Values from experiment

- Cu (polycrystal, random orientation): Young's modulus (experimental) 128 GPa
- LaPdBi (polycrystal, half-Heusler): Young's modulus (experimental) 83 GPa
- Fe (whisker, along its axis): Young's modulus (experimental) 199 GPa
- Ti3Al: Young's modulus (experimental) 145 GPa
- Al2O3 (ceramic, 99.5% alumina, 3.89 g/cm3): Young's modulus (experimental) 372 GPa
- CaLa18S28 (I-43d, ceramic, Th3P4 type, 90 La2S3:10 CaS composition): Young's modulus (experimental) 95 GPa
- Cr0.68Ti0.19Al0.13N (film): Young's modulus (experimental) 418 GPa
- SiO2 (film, sputtered): Young's modulus (experimental) 92 GPa
- ThO2 (873 K): Young's modulus (experimental) 218 GPa
- Pt (fcc, 293 K): Young's modulus (experimental) 169 GPa
- Si3N4 (P63, polycrystal, β): Young's modulus (experimental) 310 GPa
- Cr2AlC (polycrystal, sintered, density 4.95 g/cm3, parallel to compaction direction): Young's modulus (experimental) 299 GPa